Measured properties

[measured] Si (amorphous, film, hydrogenated a-Si:H, remote PECVD, sqrt(eps2) extrapolation, spectroscopic ellipsometry, 298 K): optical gap = 1.7 eV
[measured] SnO2 (film, anodic passive film on Sn, grown in neutral or acidic solution, photocurrent spectroscopy): optical gap = 3.5 eV
[measured] As34.25Se65.75Ag1 (amorphous, photon energy where absorption coefficient is about 8 cm-1, optical transmission, 298 K): optical gap = 1.45 eV
[measured] EuSe (Fm-3m, NaCl type, onset of absorption, approximate, bulk powder or single crystal, optical absorption): optical gap = 1.8 eV
[measured] ZnO (film, Nb-doped, direct, sputtered at 300 C, optical transmittance): optical gap = 3.38 eV
[measured] TiO2 (I41/amd, anatase, undoped sample): optical gap = 3.28 eV
[measured] V2O5 (film, RF sputtered at 20% O2 partial pressure): optical gap = 2.37 eV
[measured] As2Se3 (amorphous, Tauc gap, 298 K): optical gap = 1.76 eV
[measured] CdTe (F-43m, film, cubic, electrodeposited, Tauc plot): optical gap = 1.45 eV
[measured] SiC (R3m, 15R, indirect exciton energy gap, below the band gap by the exciton binding energy, 6 K): optical gap = 2.99 eV
[measured] IrAs2 (P21/c, powder, arsenopyrite type, approximate value, diffuse reflectance, 298 K): optical gap = 1.0 eV
[measured] Sn42S41Se17 (amorphous, film, spin-coated at 1500 rpm): optical gap = 1.79 eV
[measured] ZrV2O7 (ceramic, UV-vis absorption, 298 K): optical gap = 2.05 eV
[measured] Sb2Se3 (film, deposited at 400 C source temperature, transmission, 298 K): optical gap = 1.14 eV
[measured] SnO2: optical gap = 3.8 eV
[measured] ZnS (film, Mn-doped, direct, zincblende-dominated, deposited at 150 C, Tauc plot): optical gap = 3.28 eV
[measured] P (amorphous, film, sputtered, annealed, 300 K): optical gap = 1.72 eV
[measured] C (Fd-3m, diamond): optical gap = 5.47 eV
[measured] NiP2 (direct, 300 K): optical gap = 0.73 eV
[measured] BiOBr (powder, indirect, diffuse reflectance Tauc plot): optical gap = 2.64 eV
[measured] Ba0.82Ca0.18Zr0.08Ti0.92O3 (ceramic, UV-visible Tauc plot): optical gap = 3.07 eV
[measured] AgInS2 (film, chalcopyrite, approximate value, direct gap, p-type, spectral transmittance): optical gap = 1.95 eV
[measured] BiSeI (light polarised E parallel to c, along c): optical gap = 1.3 eV
[measured] AgGaSe2 (300 K): optical gap = 1.8 eV
[measured] Zn0.97Mn0.03O (film, direct gap, optical absorption): optical gap = 3.13 eV
[measured] ZnO (film, direct, F-doped, sample ZnO:F(1.2), Burstein-Moss shifted, transmittance): optical gap = 3.41 eV
[measured] OsAsS (approximate value, diffuse reflectance, 298 K): optical gap = 1.3 eV
[measured] Cu2O (optical absorption, 300 K): optical gap = 2.0 eV
[measured] LiNbO3 (approximate, absorption edge at 330 nm): optical gap = 3.8 eV
[measured] MoO3 (orthorhombic layer structure, Pbnm, E parallel to c, from absorption coefficient squared vs photon energy, optical absorption, along c, 298 K): optical gap = 2.8 eV
[measured] CuIn0.73Ga0.27Se2 (film, polycrystalline device absorber layer): optical gap = 1.16 eV
[measured] ZnO (film, doped with 7% Al, Burstein-Moss shifted): optical gap = 3.45 eV